Values from experiment

formula, source, breakdown field [MV/cm]
"SiC (4H, in the basal plane)", experimental, 2
"KMg3(AlSi3O10)(OH)2 (phlogopite, natural amber mica)", experimental, 1.18
"Si3N4 (amorphous, film, CVD from SiH4 and NH3)", experimental, 3.9
SiC (peak field near avalanche breakdown), experimental, 3
"SiC (4H, local avalanche, highest reported)", experimental, 3.3
"SiO2 (amorphous, fused silica, 773 K)", experimental, 0.15
"SiO2 (amorphous, approximate, 298 K)", experimental, 10
"SiC (P63mc, 6H, donor doping 5e15 cm-3)", experimental, 2.2
"SiO2 (α-quartz, along c)", experimental, 6.7
"SiO2 (amorphous, film, approximate, unannealed Al-polysilicon gate on Si, 298 K)", experimental, 10
"Ta2O5 (film, reactively sputtered, 100-200 nm thick)", experimental, 1.36
"Al2O3 (ceramic, 99.5 wt% pure, density 3890 kg/m3)", experimental, 0.331
"SiC (P63mc, 4H, doping 1e16 cm-3, along c)", experimental, 2.5
"Al2O3 (ceramic, 99.5% alumina)", experimental, 0.263
"Si3N4 (amorphous, film, approximate dielectric strength)", experimental, 10
"BaTiO3 (polycrystal, 0.02 cm thick, 298 K)", experimental, 0.12
"SiO2 (amorphous, film, approximate, gate oxide)", experimental, 10
ZrO2 (film), experimental, 2.2
"Ta2O5 (film, gaseously anodized film)", experimental, 1.6
"SiO2 (amorphous, film, mean, rapid thermal oxide grown 1150 C 20 s)", experimental, 10.1
SiC (3C), experimental, 2.2
"SiO2 (amorphous, film, vapour-deposited oxide)", experimental, 5
"KAl2(AlSi3O10)(OH)2 (muscovite, natural ruby mica)", experimental, 1.18
"SiO2 (amorphous, film, deposited)", experimental, 10